As measured, PrRh3B2 (P6/mmm, CeCo3B2 type) is found to have a unit cell of a = 5.461 Å, c = 3.105 Å. As measured, PrCu2Ge2 (I4/mmm, CeAl2Ga2 type) is found to have a unit cell of a = 4.154 Å, c = 10.206 Å. As measured, Ca5Pb5(PO4)6(OH)2 (hexagonal apatite) is found to have a unit cell of a = 9.62 Å, c = 7.08 Å. Cu11.25Sn0.75Sb4S13 (cubic) was studied experimentally, and its unit cell equals a = 10.39 Å.